Laboratory data

When Si (film, interstitial carbon-interstitial oxygen pair, p-type epitaxial Si, for CiOi complex) is measured, the defect level above the valence band is 0.36 eV. When Ge (acceptor, substitutional, for B) is measured, the defect level above the valence band is 0.01 eV.